Experimental results

composition, source, formation enthalpy [kcal/mol]
"KBr (Fm-3m, NaCl structure, 298 K)", measured, -93.7
CaCN2 (298 K), measured, -83.8
PuCl3 (298 K), measured, -226.8
CrSi2 (298 K), measured, -23
LiCl (from solid metal and gaseous halogen), measured, -97.6
"HBO2 (II, 298.15 K)", measured, -190
"SmI3 (β, 298 K)", measured, -153.4
"SiO2 (amorphous, 298 K)", measured, -215.95
"MnS (amorphous, precipitated, pink, 298 K)", measured, -51.1
Pb2O (298 K), measured, -51.2
CdI2 (298 K), measured, -48.6
Cd2Na (298 K), measured, -8.5
"GdSb (Fm-3m, NaCl type)", measured, -65.5
Sr(OH)2, measured, -227.48
Ni5P2 (298 K), measured, -93.5
Ca2Al2O5 (298 K), measured, -707
Hg2NOH(H2O)2, measured, -139.2
UO3 (298 K), measured, -291
PbS (298 K), measured, -24
PdS2 (298 K), measured, -19.4
"CuBr (A, 298 K)", measured, -25
"CoCO3 (MgCO3 type, 298 K)", measured, -170
NdS (298 K), measured, -108
Ni2SiO4 (298 K), measured, -335.85